## KAlSi3O8 (orthoclase, isotropic average, natural mineral)
Experimental results
longitudinal speed of sound: 5690 m/s

## LaB6 (along [111], 300 K)
Experimental results
longitudinal speed of sound: 7779 m/s

## Ni (298 K)
Experimental results
longitudinal speed of sound: 6040 m/s

## Au (Fm-3m, fcc, 293 K)
Experimental results
longitudinal speed of sound: 3281 m/s

## Mo (Im-3m, polycrystal, bcc)
Experimental results
longitudinal speed of sound: 6485 m/s

## ZrO2 (ceramic, sample density 5.70 g/cm3)
Experimental results
longitudinal speed of sound: 7020 m/s

## Al68.7Pd21.7Mn9.6 (icosahedral quasicrystal)
Experimental results
longitudinal speed of sound: 6512 m/s

## LiTaO3 (along a)
Experimental results
longitudinal speed of sound: 5550 m/s

## CaMg(CO3)2 (R-3, dolomite, average P-wave velocity of mineral)
Experimental results
longitudinal speed of sound: 7500 m/s

## Sn (polycrystal, tetragonal)
Experimental results
longitudinal speed of sound: 3293 m/s

## Pt (polycrystal, 293 K)
Experimental results
longitudinal speed of sound: 3988 m/s

## Nb2AlC (211 MAX phase)
Experimental results
longitudinal speed of sound: 7165 m/s